Experimental results

compound, source, unit cell
"HfPd2 (I4/mmm, MoSi2 type)", experimental, "a = 3.399 Å, c = 8.658 Å"
"GdH3 (P63/mmc, Na3As type)", experimental, "a = 3.75 Å, c = 6.69 Å"
"KMnF3 (monoclinic, distorted perovskite, pseudocubic perovskite cell, 78 K)", experimental, b = 4.174 Å
Be3Al2Si6O18 (beryl), experimental, "a = 9.208 Å, c = 9.197 Å"
"Sr1.94Eu0.06IrO4 (I41/acd, powder, tetragonal)", experimental, "a = 5.496 Å, c = 25.81 Å"
"O2 (Pm-3n, γ, 50 K)", experimental, a = 6.83 Å
Tl2UF6 (orthorhombic), experimental, "a = 4.07 Å, b = 6.97 Å, c = 10.8 Å"
Sr4Fe2O6(CO3) (I4/mmm), experimental, "a = 3.89 Å, c = 27.991 Å"
"UB2 (hexagonal, B-rich)", experimental, "a = 3.129 Å, c = 3.989 Å"
Hg(CN)2 (F1_1 type), experimental, "a = 9.71 Å, c = 8.94 Å"
"OsCl4 (powder, cubic, identity as true polymorph unconfirmed)", experimental, a = 9.95 Å
"Li1.12Ni0.44Mn0.44O2 (powder, layered)", experimental, "a = 2.877 Å, c = 14.279 Å"
"Li2Se (Fm-3m, anti-fluorite, 298 K)", experimental, a = 6.02 Å
"Fe0.92O (Fm-3m, wustite, NaCl type)", experimental, a = 4.293 Å
"Ti3O5 (α', 298 K)", experimental, "a = 10.12 Å, b = 5.074 Å, c = 9.97 Å"
"HgTm (Pm-3m, CsCl type, 298 K)", experimental, a = 3.632 Å